Researchers measured Si (acceptor (-/0), interstitial, for V) and found that its defect level above the valence band is 1.01 eV.
Researchers measured CdSe (occupied Fe 3d level, approximate, in Fe-alloyed CdSe, for Fe) and found that its defect level above the valence band is 0.5 eV.
When Si0.75Ge0.25 (film, relaxed epilayer, p-type B-doped, apparent activation energy, for B interstitial-C substitutional complex) is measured, the defect level above the valence band is 0.13 eV.
When Si (first donor (0/+), isolated lattice vacancy, approximate, for vacancy) is measured, the defect level above the valence band is 0.05 eV.
Researchers measured GaAs (hole level, for Cu) and found that its defect level above the valence band is 0.14 eV.
Researchers measured Si (donor, defect configuration uncertain, for Au) and found that its defect level above the valence band is 0.35 eV.
Researchers measured GaAs (acceptor, rounded value, for Mn) and found that its defect level above the valence band is 0.1 eV.
When Ge (acceptor, one of two levels, for Mn) is measured, the defect level above the valence band is 0.16 eV.
Researchers measured InP (hole trap activation energy, p-type, 1 MeV electron irradiated, for P Frenkel pair (P vacancy-P interstitial)) and found that its defect level above the valence band is 0.37 eV.
When GaAs (shallow acceptor, Ga site, for Be) is measured, the defect level above the valence band is 0.028 eV.
Researchers measured Ge (acceptor, second gold level Au(2), for Au) and found that its defect level above the valence band is 0.15 eV.
Researchers measured Si (donor, irradiated bulk Si, for divacancy) and found that its defect level above the valence band is 0.2 eV.
When GaAs (acceptor, Ge on As site, for Ge) is measured, the defect level above the valence band is 0.04 eV.
When Si (donor, pair axis <100>, metastable, for Fe-Ga pair) is measured, the defect level above the valence band is 0.14 eV.
Researchers measured Si (interstitial Cr with substitutional B, (0/-), proposed identity, for Cr-B pair) and found that its defect level above the valence band is 0.28 eV.
Researchers measured Si (ion-implanted and annealed, for {311} interstitial rod defect) and found that its defect level above the valence band is 0.5 eV.